Measured properties

compound, source, transverse speed of sound [km/s]
"SiO2 (quartz, slow transverse mode T2, along 45 deg to x and y axes)", measured, 3.56
"NaCl (Fm-3m, halite, isotropic average from elastic moduli, 298 K)", measured, 2.58
"Na2Al2Si3O10(H2O)2 (natrolite, quasi-shear, displacement in (001) plane, along [110])", measured, 2.97
"MgSiO3 (Pnma, perovskite, 298 K)", measured, 6.57
"Mn2SiO4 (isotropic average, from elastic constants, 300 K)", measured, 3.634
"Be (polycrystal, up to 1.5 wt% BeO impurity)", measured, 9.03
"ZnS (hexagonal, along c, 293 K)", measured, 2.627
"MgSiO3 (Pbca, polycrystal, ortho-enstatite, linear fit at 20-40 kbar extrapolated to zero pressure, 298 K)", measured, 4.943